Measured properties

| formula | activation energy of diffusion [kJ/mol], experimental |
|---|---|
| Ag0.972Sn0.028 (polycrystal, for Ag, 973 to 1123 K) | 161.6 |
| TiC0.97 (Fm-3m, rock-salt, for Ti) | 740 |
| Cu0.855Al0.145 (polycrystal, for Cu, 1073 to 1313 K) | 213.9 |
| Ta (for H, 273 to 433 K) | 14.6 |
| Ta (low hydrogen concentration, for D) | 15.4 |
| SiO2 (amorphous, for O2) | 113 |
| Ge (for Ge) | 286.8 |
| Pb0.916Sn0.084 (polycrystal, for Ag, 423 to 573 K) | 56 |
| Al0.9639Cu0.0157Zn0.0204 (polycrystal, for Zn, 754 to 855 K) | 116.3 |
| Co (β, for Co, 1045 to 1321 K) | 273.8 |
| Ti (for N) | 214.7 |
| Ni (for H) | 36.1 |
| Sn (for Sn, along c) | 101.7 |
| Cr0.236Ni0.764 (polycrystal, for Ni, 1223 to 1473 K) | 293.8 |
| BeO (tritium as diffusing species, for H, 573 to 1473 K) | 129 |
| Fe (α, for N) | 76.2 |
| Pu0.5Zr0.5 (εβ, intrinsic diffusion in concentration gradient, for Zr, 973 to 1143 K) | 121.4 |
| Tl (alpha, for Au, in the basal plane, 380 to 490 K) | 21.8 |
| Ca0.15Zr0.85O1.85 (low-temperature regime below 1400 C, includes defect association, for O) | 146 |
| Pr (for Ag, 1070 to 1190 K) | 90 |
| Ni (below 1 at.% Mg, for Mg, 1323 to 1573 K) | 234.5 |
| Mo (polycrystal, for U, 1773 to 2273 K) | 319.9 |
| W (for O) | 100.48 |
| MgAl2O4 (Fd-3m, spinel, nominally dry, for O) | 419 |
| Al (for Al, 673 to 883 K) | 144.4 |
| Ni0.717Sb0.283 (polycrystal, β, for Ni, 873 to 1272 K) | 61.5 |
| CaNaAlSi2O7 (melilite, nominally dry, for O) | 140 |
| Nb (for S, 1370 to 1770 K) | 306 |
| Ti0.75V0.25 (polycrystal, for U, 1173 to 1673 K) | 177.9 |
| Sn (for Ag, along c, 403 to 503 K) | 51.5 |
| Bi2O3 (for Bi, 873 to 973 K) | 86.7 |
| Hf (Im-3m, β (bcc), for O) | 171 |